Measured properties

In the laboratory, TiO2 (ceramic, dense bulk ceramic reference value) shows a Vickers hardness of 880 kgf/mm².
In the laboratory, Ni0.801W0.199 (film, nanocrystalline, as electrodeposited) shows a Vickers hardness of 650 kgf/mm².
According to lab measurements, CoCrFeNi (polycrystal, fcc, vacuum arc-melted) has a Vickers hardness of 170 kgf/mm².
According to lab measurements, Al2O3 (ceramic, HV0.1, medical grade, grain size 3.2 um) has a Vickers hardness of 1900 kgf/mm².
According to lab measurements, Ni36Fe32Cr14P12B6 (amorphous) has a Vickers hardness of 880 kgf/mm².
In the laboratory, Pt (Fm-3m, fcc) shows a Vickers hardness of 40 kgf/mm².
In the laboratory, ZrC (Fm-3m, NaCl type, microhardness) shows a Vickers hardness of 2830 kgf/mm².
In the laboratory, Co2Al9 shows a Vickers hardness of 660 kgf/mm².
In the laboratory, VB2 shows a Vickers hardness of 2100 kgf/mm².
In the laboratory, W (fine-grained) shows a Vickers hardness of 360 kgf/mm².
In the laboratory, CrN (film, hard coating on cutting tool) shows a Vickers hardness of 2300 kgf/mm².
According to lab measurements, Ir (Fm-3m, fcc, annealed) has a Vickers hardness of 370 kgf/mm².